Experimental results

CdBr2 by measurement -> melting point 841.2 K
ZrO2 by measurement -> melting point 2978 K
Ba8Ga16Sn30 (clathrate, approximate) by measurement -> melting point 750 K
Cu (99+% purity) by measurement -> melting point 1355 K
Cu (polycrystal, annealed, 99.9% plus purity) by measurement -> melting point 1355 K